In the laboratory, Zn (initial density of shock-compression samples) shows a density of 7.1 g/cm³. In the laboratory, Mn2AsO4(OH) (P21/c, sarkinite) shows a density of 4.2 g/cm³. In the laboratory, Pu shows a density of 20 g/cm³. In the laboratory, Co (Fm-3m, β, fcc (A1), 291 K) shows a density of 8.7 g/cm³. According to lab measurements, MnSO4(H2O)5 (given as specific gravity) has a density of 2.1 g/cm³. According to lab measurements, Pt0.7976Ir0.2024 has a density of 22 g/cm³. According to lab measurements, NaCaB5O9(H2O)8 has a density of 2 g/cm³. According to lab measurements, GeI4 (cubic, specific gravity relative to water at 26 C, 299 K) has a density of 4.3 g/cm³. According to lab measurements, H2O (ice, hexagonal) has a density of 0.92 g/cm³. In the laboratory, Ni shows a density of 8.9 g/cm³. In the laboratory, Li (isotopically enriched, 99.3% 6Li, 293 K) shows a density of 0.46 g/cm³. In the laboratory, Cu2MnSnS4 (tetragonal) shows a density of 4.3 g/cm³. According to lab measurements, EuF3 (Pnma, orthorhombic YF3 type, X-ray density) has a density of 6.8 g/cm³. In the laboratory, PbCu(SO4)(OH)2 (linarite) shows a density of 5.3 g/cm³. According to lab measurements, DyAlO3 (perovskite, from unit-cell volume) has a density of 7.7 g/cm³. According to lab measurements, Cu0.528Zn0.472 (779 K) has a density of 8 g/cm³.